Values from experiment

ZnSc2S4 (Fd-3m, spinel, optical absorption) | measured | optical gap 2.1 eV
Sm2S3 (I-43d, film, Th3P4 type, approximate, polycrystalline film, optical absorption) | measured | optical gap 2.2 eV
ZrSe3 (optical absorption) | measured | optical gap 1.2 eV
WS2 (monolayer, band-gap emission energy, mechanically exfoliated monolayer, photoluminescence) | measured | optical gap 2.0 eV
AlN (film, UV absorption spectra) | measured | optical gap 6.1 eV
SnO2 (P42/mnm, rutile, vapour-grown crystal, optical absorption, 298 K) | measured | optical gap 3.5 eV
CdP4 (polycrystal, monoclinic, optical absorption edge, 300 K) | measured | optical gap 1.0 eV
KH3(SeO3)2 (optical absorption edge, 293 K) | measured | optical gap 4.9 eV